Experimental results

Experiment gives Cs (heat of sublimation at 25 C, 298 K) a cohesive energy of 18.8 kcal/mol.
Experiment gives Zn (standard enthalpy of atomisation, 298 K) a cohesive energy of 31.2 kcal/mol.
Experiments find that W (enthalpy of atomisation at 298 K, 298 K) has a cohesive energy of 203.1 kcal/mol.
Experiments find that RbBr has a cohesive energy of 139.3 kcal/mol.
Experiment gives Er a cohesive energy of 71 kcal/mol.
Experiments find that Cs (enthalpy of formation of gaseous atoms at 298 K, 298 K) has a cohesive energy of 18.7 kcal/mol.
Experiments find that Tb (heat of sublimation at 298 K, 298 K) has a cohesive energy of 93.96 kcal/mol.
Experiments find that Be (sublimation enthalpy at 25 °C, 298 K) has a cohesive energy of 77.5 kcal/mol.
Experiment gives Li (bcc, sublimation enthalpy) a cohesive energy of 36.2 kcal/mol.
Experiment gives P (heat of atomization at 300 K, 300 K) a cohesive energy of 80 kcal/mol.
Experiments find that Pb (sublimation enthalpy at 298 K, 298 K) has a cohesive energy of 48.5 kcal/mol.
Experiments find that K2O (experimental atomization energy per formula unit) has a cohesive energy of 188.8 kcal/mol.
Experiment gives TlBr (experimental atomization energy per formula unit) a cohesive energy of 111.5 kcal/mol.
Experiment gives K (heat of sublimation, 0 K) a cohesive energy of 21.5 kcal/mol.
Experiments find that Cs (heat of vaporization to atoms) has a cohesive energy of 18.8 kcal/mol.
Experiments find that Sc (298 K) has a cohesive energy of 90.3 kcal/mol.
Experiments find that Cs (Im-3m, A2, heat of sublimation at 298 K, 298 K) has a cohesive energy of 18.2 kcal/mol.
Experiment gives AlAs (atomization energy per formula unit) a cohesive energy of 178.1 kcal/mol.
Experiments find that Pd (heat of atomization at 25 C, 298 K) has a cohesive energy of 94 kcal/mol.
Experiment gives Na2S (298 K) a cohesive energy of 208 kcal/mol.
Experiment gives Pd (enthalpy of atomisation at 298 K, 298 K) a cohesive energy of 90 kcal/mol.
Experiments find that GaSb (atomization energy per formula unit) has a cohesive energy of 138.9 kcal/mol.
Experiment gives BeCl2 a cohesive energy of 258.9 kcal/mol.
Experiment gives Rb (heat of atomization at 0 K, 0 K) a cohesive energy of 19.6 kcal/mol.